Reported measurements

Experiment gives HgTe (F-43m, zincblende, 290 K) an elastic constant C11 of 54.8 GPa.
Experiment gives H2O (ice, adiabatic, artificial ice, corrected to -16 C, 257 K) an elastic constant C11 of 13.21 GPa.